- TiO2 (P42/mnm, rutile, along a, 298 K): electron mobility (measured) 0.2 cm²/(V s)
- Sb2Se3 (Pnma, orthorhombic): electron mobility (measured) 15 cm²/(V s)
- ZnO (film, 5e+17 carriers per cm³, nominally undoped, one-step PLD on c-sapphire, in the basal plane, Hall, 300 K): electron mobility (measured) 30 cm²/(V s)
- InP (film, 6.1e+18 carriers per cm³, Se-doped n-type LPE layer, Hall, 300 K): electron mobility (measured) 1421 cm²/(V s)
- C (film, diamond, n-type, P concentration 7e16 cm-3, {111} homoepitaxial, Hall, 298 K): electron mobility (measured) 660 cm²/(V s)
- Mg2Sn0.7Ge0.3 (polycrystal, heavily Sb-doped n-type, Hall, 298 K): electron mobility (measured) 42.8 cm²/(V s)
- InAs (film, n-type, undoped 17 um VPE heteroepitaxial layer, not corrected for surface accumulation, Hall, 84 K): electron mobility (measured) 140000 cm²/(V s)
- Si (purest material available, drift, 300 K): electron mobility (measured) 1450 cm²/(V s)
- In0.75Al0.25N (film, 8e+19 carriers per cm³): electron mobility (measured) 2 cm²/(V s)
- BP (300 K): electron mobility (measured) 40 cm²/(V s)
- GaN (film, n-type, on sapphire, dislocation density about 5e8 cm-2): electron mobility (measured) 966 cm²/(V s)
- In1.4Ga0.6O3 (amorphous, film, 1e+20 carriers per cm³, approximate, 30% Ga cation content, Hall, 298 K): electron mobility (measured) 25 cm²/(V s)